Laboratory data

Researchers measured GaAs (fast interstitial diffusion, for Cu, 773 K) and found that its diffusion coefficient is 1.1e-05 cm²/s. When Si (for P, 1573 K) is measured, the diffusion coefficient is 1.6e-11 cm²/s. When Ag0.969Zn0.031 (for Ag, 1020 K) is measured, the diffusion coefficient is 2e-10 cm²/s. Researchers measured Cu (for Cu, 1093 K) and found that its diffusion coefficient is 1e-10 cm²/s. Researchers measured UN (self-diffusion of U-233, in 200 Torr N2, read from plot, for U, 2133 K) and found that its diffusion coefficient is 8.5e-13 cm²/s. Researchers measured Ag0.751Zn0.249 (for Zn, 1023 K) and found that its diffusion coefficient is 1.3e-08 cm²/s. When Ge (for Pb, 1073 K) is measured, the diffusion coefficient is 2e-14 cm²/s. Researchers measured AlN (approximate, substitutional impurity, for Si, 1723 K) and found that its diffusion coefficient is 5e-14 cm²/s. Researchers measured Fe (α, for H, 1073 K) and found that its diffusion coefficient is 0.00021 cm²/s. When Al0.99Cu0.01 (for Cu, 762 K) is measured, the diffusion coefficient is 4.02e-10 cm²/s. Researchers measured Pb (chemical diffusion, dilute In, for In, 558 K) and found that its diffusion coefficient is 2.3e-10 cm²/s. When SrTiO3 (chemical diffusion coefficient of oxygen vacancies, nominally undoped, acceptors 1.1e18 cm-3, for O, 1023 K) is measured, the diffusion coefficient is 7e-05 cm²/s.